Measured properties

By experiment, one obtains for CaS (oldhamite, 298.15 K) a standard entropy of 56.5 J/(mol K).
By experiment, one obtains for Rb2CO3 (298 K) a standard entropy of 181 J/(mol K).
Measurements on CdSO4 (orthorhombic, 298 K) yield a standard entropy of 123 J/(mol K).
By experiment, one obtains for PbO (red tetragonal, 298 K) a standard entropy of 66.3 J/(mol K).
Measurements on Fe(OH)3 (298 K) yield a standard entropy of 107 J/(mol K).
By experiment, one obtains for FeSi2 (beta-lebanite) a standard entropy of 55.65 J/(mol K).
By experiment, one obtains for CdGeAs2 (integrated from measured Cp, 298 K) a standard entropy of 153 J/(mol K).
Measurements on GeF2 (298 K) yield a standard entropy of 84.098 J/(mol K).
Measurements on TlCl (cubic, 298 K) yield a standard entropy of 111 J/(mol K).
By experiment, one obtains for BaCO3 (298 K) a standard entropy of 112.1 J/(mol K).
Measurements on CoSb2 (298 K) yield a standard entropy of 120.3 J/(mol K).
Measurements on Ni(IO3)2 yield a standard entropy of 213.38 J/(mol K).
Measurements on CaO (cubic, 298 K) yield a standard entropy of 38.1 J/(mol K).
Measurements on Mg(NO3)2(H2O)6 (298 K) yield a standard entropy of 452 J/(mol K).
Measurements on SrWO4 (298 K) yield a standard entropy of 138 J/(mol K).
Measurements on Cu2O (298 K) yield a standard entropy of 93.84 J/(mol K).
Measurements on Tb (298 K) yield a standard entropy of 73.3 J/(mol K).
Measurements on MgO (298.15 K) yield a standard entropy of 26.94 J/(mol K).
Measurements on TbCl3(H2O)6 (monoclinic) yield a standard entropy of 404 J/(mol K).
By experiment, one obtains for CuSO4(H2O) a standard entropy of 150 J/(mol K).
By experiment, one obtains for FeTiO3 (ilmenite, 298 K) a standard entropy of 108.6 J/(mol K).
Measurements on ZrI4 (cubic) yield a standard entropy of 257 J/(mol K).
By experiment, one obtains for Au (Fm-3m, fcc (A1), 298 K) a standard entropy of 47.39 J/(mol K).
By experiment, one obtains for PH4Br (298 K) a standard entropy of 109.9 J/(mol K).